Laboratory data

Q: What unit cell has been measured for Y1.96Ce0.04Mo3O12 (powder, orthorhombic, nominal Ce content, 413 K)?
A: a = 13.903 Å, b = 9.941 Å, c = 10.014 Å.

Task: give the experimental result for SrFe12O19 (powder, M-type hexaferrite).
Answer: unit cell a = 5.872 Å, c = 23.21 Å

Task: give the experimental result for InGaFeO4 (R-3m, (1,1)-type).
Answer: unit cell a = 3.313 Å, c = 26.17 Å

Q: What unit cell has been measured for LaGaO3 (orthorhombic perovskite, 298 K)?
A: a = 5.524 Å, b = 5.492 Å, c = 7.774 Å.

Q: What unit cell has been measured for ZnS (cubic)?
A: a = 5.415 Å.

Q: What unit cell has been measured for GaSb (300 K)?
A: a = 6.094 Å.

Task: give the experimental result for NaAlGeO4 (C-phase, beryllonite type, monoclinic, unique axis c).
Answer: unit cell a = 8.783 Å, b = 15.432 Å, c = 8.252 Å

Q: What unit cell has been measured for K3NbOF6 (powder, cubic)?
A: a = 8.88 Å.

Q: What unit cell has been measured for Te (hexagonal A8)?
A: a = 4.445 Å, c = 5.912 Å.

Q: What unit cell has been measured for PdPS (PdPS type, 298 K)?
A: b = 5.678 Å.

Task: give the experimental result for Ca4MgB12As2O28(H2O)18 (teruggite).
Answer: unit cell b = 19.92 Å

Task: give the experimental result for Fe5C2 (Hägg carbide, monoclinic).
Answer: unit cell a = 11.563 Å, b = 4.573 Å, c = 5.058 Å